Q: What extinction coefficient has been measured for Cr5Si3 (film, at 619.9 nm, polycrystalline film)?
A: 2.142.

Q: What extinction coefficient has been measured for GaAs (at 619.9 nm, pseudo-optical function, no overlayer correction)?
A: 0.211.

Task: give the experimental result for Ag (film, at 10000 nm, 298 K).
Answer: extinction coefficient 69

Q: What extinction coefficient has been measured for Ag (at 226 nm)?
A: 1.107.

Task: give the experimental result for PbTe (at 124 nm).
Answer: extinction coefficient 0.6

Task: give the experimental result for ZnS (film, at 632.8 nm, rf-sputtered).
Answer: extinction coefficient 0.00207

Task: give the experimental result for K (film, at 546.1 nm, evaporated).
Answer: extinction coefficient 1.41

Q: What extinction coefficient has been measured for Au (film, at 600 nm, vacuum-deposited thin film)?
A: 2.897.

Q: What extinction coefficient has been measured for TiO2 (film, at 640 nm, ALD film, 60 nm thick, 298 K)?
A: 0.001555.

Q: What extinction coefficient has been measured for Pt (film, at 580 nm, 44 nm thin film, from fit to measured reflection absorbances)?
A: 2.94.

Q: What extinction coefficient has been measured for Cu (film, at 1000 nm)?
A: 6.27.

Task: give the experimental result for Al (at 700 nm).
Answer: extinction coefficient 8.31

Task: give the experimental result for ZnS (film, at 10600 nm).
Answer: extinction coefficient 0.0002

Task: give the experimental result for As2Se3 (amorphous, at 24690 nm).
Answer: extinction coefficient 0.00094

Q: What extinction coefficient has been measured for Ir (at 476.8 nm)?
A: 3.86.

Task: give the experimental result for Sb (film, at 1500 nm, evaporated).
Answer: extinction coefficient 4.4

Q: What extinction coefficient has been measured for Hf (at 563.5 nm, in the basal plane)?
A: 3.36.

Q: What extinction coefficient has been measured for Cu (at 560 nm, 298 K)?
A: 2.6.

Q: What extinction coefficient has been measured for Cr (at 650 nm, polished bulk metal)?
A: 4.5.

Q: What extinction coefficient has been measured for La (at 578 nm, in vacuum)?
A: 3.47.

Task: give the experimental result for Re (at 1600 nm, bulk).
Answer: extinction coefficient 8.73

Q: What extinction coefficient has been measured for Na (at 546 nm)?
A: 2.2.

Q: What extinction coefficient has been measured for InP (at 317.9 nm, 245 K)?
A: 1.7387.

Task: give the experimental result for GaAs (at 619.75 nm, 298 K).
Answer: extinction coefficient 0.211